formula & method & pressure slope of the gap [meV/GPa] \\
\hline
InAs (direct gap at zone centre) & experiment & 100 \\
ZnSe (direct gap, linear coefficient, optical absorption, 300 K) & experiment & 79 \\